According to lab measurements, Pd has a melting point of 1549 °C.